| compound | saturation moment per atom [μB], measured |
|---|---|
| HoCo4B (P6/mmm, CeCo4B type, 4.2 K) | 1.02 |
| DyCo3B2 (in 15 T field, 4.2 K) | 1.44 |